MnFe2O4 (spinel, 298 K) by measurement -> saturation magnetisation 0.51 T
Fe (Im-3m, bcc, 298 K) by measurement -> saturation magnetisation 2.136 T